Reported measurements

When Th (Fm-3m, alpha, fcc, Cu type, van Arkel-de Boer metal, 298 K) is measured, the unit cell is a = 5.084 Å.

When NbF5 (monoclinic) is measured, the unit cell is a = 9.63 Å, b = 14.43 Å, c = 5.12 Å.

Researchers measured ZrSi2 (C49) and found that its unit cell is a = 3.73 Å, b = 14.72 Å, c = 3.67 Å.

When Cu2(OH)3Cl (paratacamite) is measured, the unit cell is a = 13.68 Å, c = 13.98 Å.

Researchers measured AuSn4 (oC20, table remark 475 K) and found that its unit cell is a = 6.502 Å, b = 6.543 Å, c = 11.705 Å.

When YBa2Cu2.85Fe0.15O6.98 (ceramic, 123, tetragonal) is measured, the unit cell is a = 3.868 Å, c = 11.672 Å.

When CaThO3 (perovskite, pseudocubic cell) is measured, the unit cell is a = 8.74 Å.

When PdSi (orthorhombic) is measured, the unit cell is a = 5.599 Å, b = 6.133 Å, c = 3.381 Å.

When WO2.95 (P-421m, tetragonal, P-42_1m) is measured, the unit cell is a = 7.39 Å, c = 3.88 Å.

When Nb17O42F (monoclinic) is measured, the unit cell is a = 21.09 Å, b = 3.827 Å, c = 23.02 Å.

Researchers measured Zn2TiO4 (cubic) and found that its unit cell is a = 8.462 Å.

When CsFeF4 (α, orthorhombic, 298 K) is measured, the unit cell is a = 7.73 Å.

Researchers measured VNi3 (I4/mmm, TiAl3 type (DO22)) and found that its unit cell is a = 3.55 Å.

When (NSF)4 (P-421c) is measured, the unit cell is a = 9.193 Å, c = 4.299 Å.

When Zr0.99Nd0.0075Ce0.0025SiO3.99625 (I41/amd, ceramic, zircon) is measured, the unit cell is a = 6.603 Å, c = 5.98 Å.

When SrTi0.8Fe0.2O3 (film, perovskite, strained sol-gel polycrystalline film on LaNiO3/Si(100), nominal composition, 298 K) is measured, the unit cell is a = 3.908 Å.

Researchers measured PbBi2Nb2O9 (Aurivillius perovskite, orthorhombic) and found that its unit cell is a = 5.496 Å, b = 5.496 Å, c = 25.55 Å.

When CuCrSnSe4 (cubic) is measured, the unit cell is a = 10.685 Å.

Researchers measured Li1.3Al0.3Sn0.1Ti1.6(PO4)3 (R-3c, powder, NASICON-type, nominal composition, minor AlPO4 impurity) and found that its unit cell is a = 8.515 Å, c = 20.884 Å.

When NbGa3 is measured, the unit cell is c = 8.731 Å.

When SrCrF4 (I4/mcm, KBrF4 type) is measured, the unit cell is a = 5.673 Å, c = 10.92 Å.

Researchers measured MoS2 (trigonal) and found that its unit cell is a = 3.17 Å, c = 18.41 Å.

When Fe2O3 (maghemite (γ), 298 K) is measured, the unit cell is a = 8.34 Å.

When Cu2CoGeS4 (tetragonal) is measured, the unit cell is a = 5.307 Å.